When Cu2CdGeS4 (Pmn21, wurtz-stannite, average or recommended value, 300 K) is measured, the band gap is 2.0 eV. When K4Nb6O17 (powder) is measured, the band gap is 3.4 eV. When SiC (β, indirect, 0 K) is measured, the band gap is 2.4 eV. When CdTe (300 K) is measured, the band gap is 1.5 eV. Researchers measured CdS (bulk crystal) and found that its band gap is 2.4 eV. Researchers measured AlN (P63mc, 2H wurtzite, direct) and found that its band gap is 6.3 eV. Researchers measured PbSe (Fm-3m, NaCl type, 0 K) and found that its band gap is 0.1 eV. Researchers measured InSb (from linear temperature fit, optical absorption edge, 298 K) and found that its band gap is 0.2 eV. Researchers measured GaN (hexagonal, direct) and found that its band gap is 3.5 eV. Researchers measured CuCrSnSe4 (cubic) and found that its band gap is 0.5 eV. When Cu2ZnSiS4 (Pmn21, wurtz-stannite, indirect, E perpendicular to c, extrapolated to 0 K, 0 K) is measured, the band gap is 3.0 eV. When ZnO (hexagonal (C6v), direct) is measured, the band gap is 3.4 eV. Researchers measured PbS (0 K) and found that its band gap is 0.3 eV. Researchers measured P (black phosphorus, direct, approximate value) and found that its band gap is 0.3 eV. When Cu2Se (possibly direct) is measured, the band gap is 1.2 eV. Researchers measured HgS (α (cinnabar, hexagonal)) and found that its band gap is 2.0 eV. When GaAs (F-43m, zincblende, direct, 298 K) is measured, the band gap is 1.4 eV. Researchers measured PbTe (direct at L, 4 K) and found that its band gap is 0.2 eV. Researchers measured LiInTe2 (I-42d, chalcopyrite) and found that its band gap is 1.5 eV. Researchers measured ZnS (bulk, 298 K) and found that its band gap is 3.8 eV. When InN (cubic, bulk, below room temperature) is measured, the band gap is 0.6 eV. Researchers measured GaSb (F-43m, zinc blende, direct, 2 K) and found that its band gap is 0.8 eV. When Bi2Te3 (R-3m, tetradymite) is measured, the band gap is 0.1 eV. When CdDy2S4 (Fd-3m, spinel) is measured, the band gap is 2.5 eV. Researchers measured TlSe (298 K) and found that its band gap is 0.7 eV. Researchers measured AgI (β, hexagonal, direct, at low temperature) and found that its band gap is 3.0 eV. When PbSe (deduced from injection laser emission in magnetic field, magnetooptic laser emission, 10 K) is measured, the band gap is 0.1 eV. When Bi0.83Sb0.17 (thermal gap, low temperature, resistance vs temperature) is measured, the band gap is 0.018 eV. Researchers measured AgI (P63mc, wurtzite, 300 K) and found that its band gap is 2.8 eV. When ZnS (P63mc, wurtzite, direct, bulk) is measured, the band gap is 3.8 eV. Researchers measured SiO2 (amorphous, vitreous silica, approximate value) and found that its band gap is 9.0 eV. Researchers measured CuAlSnSe4 (tetragonal) and found that its band gap is 2.3 eV.